Laboratory data

## KBr (from volume expansion, one third of beta)
Measured results
linear thermal expansion coefficient: 40 10⁻⁶/K

## Au (293 to 1173 K)
Measured results
linear thermal expansion coefficient: 16.7 10⁻⁶/K

## CaCO3 (aragonite, along a, 273 to 373 K)
Measured results
linear thermal expansion coefficient: 10 10⁻⁶/K

## Cu (wire)
Measured results
linear thermal expansion coefficient: 16.5 10⁻⁶/K

## YBa2Cu3O7 (orthorhombic, oxygen content 7-delta, along c)
Measured results
linear thermal expansion coefficient: 19 10⁻⁶/K

## Ni (298 K)
Measured results
linear thermal expansion coefficient: 13.32 10⁻⁶/K

## BAs (cubic)
Measured results
linear thermal expansion coefficient: 4.2 10⁻⁶/K

## Al2O3 (α, 1255 to 2033 K)
Measured results
linear thermal expansion coefficient: 11.9 10⁻⁶/K

## La0.6Sr0.4Co0.2Fe0.8O3 (oxygen content 3-delta)
Measured results
linear thermal expansion coefficient: 14.8 10⁻⁶/K

## As (along a)
Measured results
linear thermal expansion coefficient: -2 10⁻⁶/K

## Y2Mo3O12 (5 mol% Ce3+ doped, after release of crystal water)
Measured results
linear thermal expansion coefficient: 1.67 10⁻⁶/K

## Ag2Al (powder, along a, 200 K)
Measured results
linear thermal expansion coefficient: 18 10⁻⁶/K

## PbSe (298 K)
Measured results
linear thermal expansion coefficient: 19.4 10⁻⁶/K

## Al (99.996% purity, 73 to 293 K)
Measured results
linear thermal expansion coefficient: 18 10⁻⁶/K

## Al2SiO4F2 (topaz, along b, 298 K)
Measured results
linear thermal expansion coefficient: 3.8 10⁻⁶/K

## Ir (Fm-3m, fcc, 1273 K)
Measured results
linear thermal expansion coefficient: 7.8 10⁻⁶/K

## CeO2 (rounded value, listed for 800 °C under reducing conditions)
Measured results
linear thermal expansion coefficient: 12 10⁻⁶/K

## Y0.8Ca0.2BaCo4O7 (Cmc21, ceramic, in air, mean over linear region between room temperature and 900 C, oxygen content nominal)
Measured results
linear thermal expansion coefficient: 9.6 10⁻⁶/K

## As2S3 (amorphous)
Measured results
linear thermal expansion coefficient: 25 10⁻⁶/K

## Al (473 K)
Measured results
linear thermal expansion coefficient: 25.7 10⁻⁶/K

## BaZr0.7Ce0.2Y0.1O3 (perovskite, oxygen-deficient (O3-delta), dry 4% H2 in Ar, 923 to 1273 K)
Measured results
linear thermal expansion coefficient: 10.2 10⁻⁶/K

## Sc2W3O12 (along c, 10 to 450 K)
Measured results
linear thermal expansion coefficient: -5.74 10⁻⁶/K

## GaP (500 K)
Measured results
linear thermal expansion coefficient: 5.5 10⁻⁶/K

## VC (cubic)
Measured results
linear thermal expansion coefficient: 6.7 10⁻⁶/K